Triuranium disilicide is metallic, so its band gap is 0 eV. The band gap of UB2C is 0 eV, as it is metallic.